Some typical values of the band-gap energy are 0.69 eV for Te₂I, 1.04 eV for Cu₂Ga₄Te₇, 2.31 eV for LaCuOTe and 1.23 eV for CuGaTe₂.